Reported measurements

[lab-measured] AlLi (polycrystal, β, for Li, 100 to 400 K): diffusion prefactor D0 = 2.63e-06 cm²/s
[lab-measured] Ti (β, chemical diffusion, 0-10 at% Mo, for Mo, 1173 to 1573 K): diffusion prefactor D0 = 0.00013 cm²/s
[lab-measured] Mo0.02U0.98 (γ, interdiffusion, for Mo, 1123 to 1323 K): diffusion prefactor D0 = 2.2 cm²/s
[lab-measured] ZnO (oxygen pressure about 200 torr, for O, 1423 to 1673 K): diffusion prefactor D0 = 1050 cm²/s
[lab-measured] Al2O3 (α, undoped, lattice diffusion, very few experimental points, for Al): diffusion prefactor D0 = 0.16 cm²/s
[lab-measured] NaI (for Tl, 673 to 908 K): diffusion prefactor D0 = 0.0053 cm²/s
[lab-measured] Pu (δ, for Pu): diffusion prefactor D0 = 0.0045 cm²/s
[lab-measured] U (Im-3m, γ (bcc), for C): diffusion prefactor D0 = 0.218 cm²/s
[lab-measured] SiO2 (amorphous, for H2): diffusion prefactor D0 = 7.2e-05 cm²/s
[lab-measured] ZnS (P63mc, wurtzite, 1 atm Zn vapor, for Zn, 1198 to 1348 K): diffusion prefactor D0 = 3.2e+07 cm²/s
[lab-measured] Eu (polycrystal, for Eu, 771 to 1072 K): diffusion prefactor D0 = 1 cm²/s
[lab-measured] W (Im-3m, bcc, high-temperature term of two-exponential fit, for W): diffusion prefactor D0 = 46 cm²/s
[lab-measured] Ti (β, low-temperature term of two-exponential fit, for Nb, 1270 to 1900 K): diffusion prefactor D0 = 0.0013 cm²/s
[lab-measured] Ag (for Cu): diffusion prefactor D0 = 1.23 cm²/s
[lab-measured] Cr0.197Ni0.803 (polycrystal, for Ni, 1223 to 1523 K): diffusion prefactor D0 = 0.0063 cm²/s
[lab-measured] ZnFe2O4 (for Fe, 1073 to 1573 K): diffusion prefactor D0 = 850 cm²/s
[lab-measured] Cr0.111Fe0.259Ni0.630 (polycrystal, for Cr, 1298 to 1548 K): diffusion prefactor D0 = 1.35 cm²/s
[lab-measured] CaF2 (Fm-3m, fluorite, extrinsic, probably O-doped, for F): diffusion prefactor D0 = 0.0001 cm²/s
[lab-measured] Ag0.75Pd0.25 (for Ag): diffusion prefactor D0 = 115 cm²/s
[lab-measured] Si (electronically intrinsic, from modelling measured B profiles, for B): diffusion prefactor D0 = 0.87 cm²/s
[lab-measured] Ni (dilute solute, for Al): diffusion prefactor D0 = 1.87 cm²/s
[lab-measured] Ni (for H): diffusion prefactor D0 = 0.00673 cm²/s
[lab-measured] MgO (Fm-3m, rocksalt, doped with 2700 ppm Sc, for Cr): diffusion prefactor D0 = 3.6e-06 cm²/s
[lab-measured] Ge (dilute, below 1200 K, for Cu): diffusion prefactor D0 = 0.00019 cm²/s
[lab-measured] Ti0.907Cr0.093 (for Cr, 1173 to 1473 K): diffusion prefactor D0 = 0.02 cm²/s
[lab-measured] Th (polycrystal, α, for Co, 1238 to 1558 K): diffusion prefactor D0 = 0.0005 cm²/s
[lab-measured] Ag (first term of two-exponential fit, for Ag, 550 to 1228 K): diffusion prefactor D0 = 0.055 cm²/s
[lab-measured] Au0.5Zn0.5 (β′ (ordered), for Zn, 701 to 923 K): diffusion prefactor D0 = 1.93 cm²/s
[lab-measured] Fe0.9847Cr0.0153 (polycrystal, α, paramagnetic, for Fe): diffusion prefactor D0 = 4.2 cm²/s
[lab-measured] UO2 (polycrystal, for Am, 1473 to 1773 K): diffusion prefactor D0 = 0.03 cm²/s
[lab-measured] Si (low dopant concentration, below 1e18 cm-3, for B): diffusion prefactor D0 = 0.76 cm²/s
[lab-measured] Ge (effective, interstitial Cu, dislocation-rich crystal, for Cu): diffusion prefactor D0 = 7.8e-05 cm²/s